Reported measurements

[lab-measured] Mo (at 200 nm, 298 K): extinction coefficient = 2.5
[lab-measured] As2Se3 (at 688 nm, along a): extinction coefficient = 0.00041
[lab-measured] GaSb (at 488 nm): extinction coefficient = 2.29
[lab-measured] PbS (at 79.48 nm): extinction coefficient = 0.412
[lab-measured] Au (red light): extinction coefficient = 3.15
[lab-measured] Bi (at 61.99 nm, 298 K): extinction coefficient = 0.103
[lab-measured] W (at 1600 nm, bulk sample): extinction coefficient = 5.13
[lab-measured] ReSi1.75 (at 619.9 nm): extinction coefficient = 1.517
[lab-measured] InSb (at 632.6 nm): extinction coefficient = 1.799
[lab-measured] Ni (at 632.8 nm): extinction coefficient = 3.75
[lab-measured] Cs (at 633 nm): extinction coefficient = 1.18
[lab-measured] InAs (at 696.5 nm): extinction coefficient = 0.523
[lab-measured] Pt (film, at 668 nm, electrolytically deposited): extinction coefficient = 3.66
[lab-measured] SiO2 (amorphous, at 5000 nm, fused quartz): extinction coefficient = 0.001
[lab-measured] Ag (film, at 650 nm): extinction coefficient = 4.2
[lab-measured] Fe (at 10000 nm, 300 K): extinction coefficient = 28.2
[lab-measured] GaAs (at 885.6 nm): extinction coefficient = 0.00169
[lab-measured] Si (at 12.3 nm, near absorption edge, low-absorption side): extinction coefficient = 0.0016
[lab-measured] SiO2 (amorphous, at 10600 nm): extinction coefficient = 0.1
[lab-measured] InSb (at 688.8 nm): extinction coefficient = 1.396
[lab-measured] Au (film, at 650 nm): extinction coefficient = 3.374
[lab-measured] In0.53Al0.11Ga0.36As (film, at 1400 nm): extinction coefficient = 0.017
[lab-measured] Ge (at 248 nm): extinction coefficient = 3.2
[lab-measured] Cu (at 516.6 nm): extinction coefficient = 2.6
[lab-measured] Cu (film, at 800 nm): extinction coefficient = 5
[lab-measured] SiO (at 58.4 nm): extinction coefficient = 0.47
[lab-measured] Si3N4 (amorphous, at 193 nm, 298 K): extinction coefficient = 0.24
[lab-measured] Fe (at 633 nm): extinction coefficient = 3.2
[lab-measured] Fe3O4 (at 550 nm): extinction coefficient = 0.58
[lab-measured] Mo (at 10300 nm, 298 K): extinction coefficient = 58.4
[lab-measured] Sn (film, at 730 nm, 78 K): extinction coefficient = 6.19
[lab-measured] Sn (film, at 730 nm, 293 K): extinction coefficient = 6.29